Laboratory data

composition	bond length (measured) [Å]
HfSiO4 (I41/amd, hafnon, mean of SiO4 tetrahedron, for Si-O)	1.621
AgAuTe4 (sylvanite, interlayer Te-Te bond, for Te-Te)	2.82
CaFe3Si2O8(OH) (P21/c, ilvaite, monoclinic, average over Fe(A2) octahedron, Fe3+, for Fe-O)	2.057
LaB4 (P4/mbm, UB4 type, B(1)-B(3), within octahedron, for B-B)	1.787